Values from experiment

[experimental] GaAs (at 1 MHz): static permittivity = 12.85
[experimental] Mg2SiO4 (ceramic, forsterite, commercial forsterite ceramic): static permittivity = 6.5
[experimental] LiTaO3 (unclamped (constant stress), along a, 298 K): static permittivity = 51
[experimental] CdSe (P63mc, wurtzite, unclamped, along c): static permittivity = 10.65
[experimental] SiO2 (amorphous, film, sputtered, at 1 MHz): static permittivity = 3.9
[experimental] PbTiO3 (ceramic, bulk): static permittivity = 190
[experimental] SiC (P63mc, 4H): static permittivity = 10
[experimental] Pb0.94Sr0.06Ti0.47Zr0.53O3 (ceramic, poled, constant strain (clamped), along a): static permittivity = 730
[experimental] Si (listed only as dielectric constant): static permittivity = 12
[experimental] K0.9Ba0.1Ga1.1Ge2.9O8 (ceramic, at microwave frequency, sintered at 990 C): static permittivity = 6.6
[experimental] CaTiO3 (perovskite, 298 K): static permittivity = 168
[experimental] NaCl (1 kHz to 10 GHz, 298 K): static permittivity = 5.9
[experimental] BaTiO3 (film, at 100 kHz, textured MOCVD film on Pt after poling above 65 kV/cm): static permittivity = 100
[experimental] KTa0.6Nb0.4O3 (film, at 30 GHz, 300 nm polycrystalline film on alumina): static permittivity = 366
[experimental] Sr5Ce2Ti8O25 (ceramic, microwave frequency): static permittivity = 143
[experimental] Cd0.9Zn0.1Te: static permittivity = 10.9